Reported measurements

As measured, NaBi(MoO4)2 (scheelite type) is found to have an elastic constant C44 of 25.7 GPa.

CaF2 was studied experimentally, and its elastic constant C44 equals 36.24 GPa.

Pd (Fm-3m, fcc, adiabatic, 300 K) was studied experimentally, and its elastic constant C44 equals 71.73 GPa.

As measured, Ti0.27V0.73 (Im-3m, β (bcc)) is found to have an elastic constant C44 of 41.48 GPa.

RbAg4I5 (adiabatic, 298 K) was studied experimentally, and its elastic constant C44 equals 4.892 GPa.

Fe0.92O (wustite, 298 K) was studied experimentally, and its elastic constant C44 equals 44.7 GPa.

SrCO3 (strontianite (aragonite type), 298 K) was studied experimentally, and its elastic constant C44 equals 39.8 GPa.

Ag2Al (P63/mmc, hcp, 298 K) was studied experimentally, and its elastic constant C44 equals 34.08 GPa.

As measured, Cr is found to have an elastic constant C44 of 100 GPa.

As measured, Ta (cubic, 298 K) is found to have an elastic constant C44 of 82.55 GPa.

KCl (Fm-3m, NaCl structure, adiabatic, 973 K) was studied experimentally, and its elastic constant C44 equals 5.17 GPa.

NH4Br (solid, 320 K) was studied experimentally, and its elastic constant C44 equals 6.94 GPa.

As measured, SrSO4 (celestite, 298 K) is found to have an elastic constant C44 of 13.5 GPa.

CaO was studied experimentally, and its elastic constant C44 equals 83 GPa.

CaWO4 (I41/a, scheelite, 298 K) was studied experimentally, and its elastic constant C44 equals 33.7 GPa.

As measured, Al (Fm-3m, fcc) is found to have an elastic constant C44 of 32.5 GPa.